Reported measurements

Cu2SnTe3 | measured | melting point 411 °C
Al2O3 (ceramic, pressureless sintered) | measured | melting point 2030 °C
TiSb2 (incongruent, peritectic) | measured | melting point 1010 °C
Cu2Sb (incongruent) | measured | melting point 585 °C
Ti2Be17 | measured | melting point 1630 °C
Os | measured | melting point 2970 °C
Li3Pb (incongruent) | measured | melting point 658 °C
W3Os | measured | melting point 2930 °C
Al2O3 (R-3c, sapphire, whisker) | measured | melting point 2050 °C
SnSe2 | measured | melting point 651 °C
InP (zincblende) | measured | melting point 1070 °C
LiSrH3 (Pm-3m, inverse perovskite, congruent) | measured | melting point 745 °C